{"formula": "Ga2O3 (C2/m, β, Mg-doped insulating crystal, for Fe)", "source": "experimental", "defect level below the conduction band [eV]": 0.8}
{"formula": "GaN (n-type m-plane, attributed to C, for C)", "source": "experimental", "defect level below the conduction band [eV]": 3.31}